Reported measurements

| compound | Debye temperature [K], experimental |
|---|---|
| Sn (calorimetric) | 196 |
| Ar (solid, for T near half the Debye temperature, calorimetric) | 90 |
| K (high-temperature value, T > theta/5, calorimetric) | 100 |
| Au (from T^3 range at low temperature, calorimetric) | 165 |
| C (Fd-3m, diamond) | 1870 |
| RbMnF3 (elastic, 4.2 K) | 386.4 |
| Sr (low-temperature limit, calorimetric, 0 K) | 147 |
| AgGaS2 (tetragonal) | 255 |
| Mo (mostly from low-temperature calorimetry) | 450 |
| Sc0.759In0.241 (P63/mmc, D0_19, fit at 9.98 T, lowered by magnetic T^3 contribution, calorimetric) | 298 |
| C (Fd-3m, diamond, from elastic constants, T to 0 K, elastic) | 2240 |
| Na (Bloch-Grüneisen fit over lower temperatures, resistivity) | 202 |
| Cd (measured at about half the Debye temperature) | 209 |
| Ag (fitted to heat capacity near half the Dulong-Petit value, calorimetric) | 215 |
| Ni | 441 |
| Ge (low-temperature limit, T^3 region, calorimetric) | 362 |
| KCl (fit at T near theta/2, calorimetric) | 230 |
| KI (Fm-3m, rocksalt, harmonic high-temperature limit, calorimetric) | 163 |
| NaCl (measured at about half the Debye temperature) | 321 |
| Ag (from low-temperature T^3 heat capacity, calorimetric) | 225 |
| MnS (Fm-3m, NaCl type, elastic) | 420 |
| Th (calorimetric, 293 K) | 140 |
| KCl (elastic) | 227 |
| Ag (calorimetric) | 225.3 |
| LiBr (Fm-3m, NaCl type, from X-ray Debye-Waller factors, diffraction) | 267 |
| Nd | 152 |
| NaBr (Fm-3m, NaCl structure, elastic, 298 K) | 224 |
| W (from isotropic bulk and shear moduli, elastic) | 352 |
| Al (limit T to 0 K, calorimetric) | 433 |
| Nd (approximate value) | 145 |
| Al (zero-temperature value, extrapolated from 4 K, elastic) | 430.56 |
| Nb (Im-3m, bcc, calorimetric, 293 K) | 250 |